Measured properties

- PuBe13: density (lab-measured) 4.36 g/cm³
- Co3(AsO4)2(H2O)8 (erythrite): density (lab-measured) 3.1 g/cm³
- NH4MnO4 (rhombic): density (lab-measured) 2.22 g/cm³
- CrCl2 (298 K): density (lab-measured) 2.88 g/cm³
- BaSnS2 (orthorhombic, experimental): density (lab-measured) 4.586 g/cm³
- TiAl3: density (lab-measured) 3.3 g/cm³
- Ce (γ, 293 K): density (lab-measured) 6.77 g/cm³
- CaMoO4 (powellite, tetragonal): density (lab-measured) 4.256 g/cm³